Experimental results

According to lab measurements, Al (crystal-vapor) has a mean surface energy of 0.98 J/m².

According to lab measurements, Al (473 K) has a mean surface energy of 1.1 J/m².

According to lab measurements, Al2O3 (solid, in vacuo or inert atmosphere, 2123 K) has a mean surface energy of 0.905 J/m².

According to lab measurements, Pt (1583 K) has a mean surface energy of 2.3 J/m².

In the laboratory, Pt (at elevated temperature) shows a mean surface energy of 2.1 J/m².

According to lab measurements, Cu (solid just below melting point, approximate) has a mean surface energy of 1.6 J/m².

In the laboratory, Al (polycrystal, fcc) shows a mean surface energy of 1.169 J/m².

In the laboratory, Pt (at the melting point) shows a mean surface energy of 2.28 J/m².

According to lab measurements, Fe (in hydrogen, 1683 K) has a mean surface energy of 2.32 J/m².

In the laboratory, Cu (in vacuum, 1173 K) shows a mean surface energy of 1.75 J/m².

According to lab measurements, MgO (powder, surface enthalpy, not free energy, 298 K) has a mean surface energy of 1.04 J/m².

In the laboratory, MgO (total and free surface energy equal at 0 K, 0 K) shows a mean surface energy of 1.04 J/m².

In the laboratory, Al2O3 (2143 K) shows a mean surface energy of 0.925 J/m².

According to lab measurements, MgO (approximate) has a mean surface energy of 1.2 J/m².

In the laboratory, Ta (2973 K) shows a mean surface energy of 2.48 J/m².

In the laboratory, Au shows a mean surface energy of 1.5 J/m².

According to lab measurements, Pt (in equilibrium with own vapor, 1584 K) has a mean surface energy of 2.34 J/m².

According to lab measurements, Au (solid-vapor interface) has a mean surface energy of 1.35 J/m².

According to lab measurements, Cu (1123 K) has a mean surface energy of 1.64 J/m².

In the laboratory, Ni (crystal-vapor surface) shows a mean surface energy of 1.725 J/m².

In the laboratory, Cr shows a mean surface energy of 2.2 J/m².

In the laboratory, Ag (1023 K) shows a mean surface energy of 1.14 J/m².

According to lab measurements, In (in vacuum or argon, 415 K) has a mean surface energy of 0.633 J/m².

According to lab measurements, Au (in air, 1123 K) has a mean surface energy of 1.48 J/m².

In the laboratory, Cu0.2Au0.8 (1123 K) shows a mean surface energy of 1.14 J/m².

In the laboratory, Si3N4 (powder, clean, not oxidised) shows a mean surface energy of 1.8 J/m².

According to lab measurements, Ag (solid-vapour, average over orientations, 1176 K) has a mean surface energy of 1.14 J/m².

In the laboratory, Al (in ultra high vacuum or helium) shows a mean surface energy of 1.14 J/m².

According to lab measurements, Fe0.942Si0.058 (composition converted from 3 wt% Si, 1373 K) has a mean surface energy of 1.85 J/m².

According to lab measurements, Au (1240 K) has a mean surface energy of 1.41 J/m².

According to lab measurements, Au has a mean surface energy of 1.37 J/m².

According to lab measurements, SiO2 (amorphous, 296 K) has a mean surface energy of 0.259 J/m².